Measured properties

- CuI (γ, cubic): unit cell (experimental) a = 6.04 Å
- K2PbCu(NO2)6 (Fm-3, α, 300 K): unit cell (experimental) a = 10.69 Å
- UO2F2 (R-3m, UO2F2 type): unit cell (experimental) a = 4.192 Å
- SrFe4Sb12 (Im-3, filled skutterudite): unit cell (experimental) a = 9.178 Å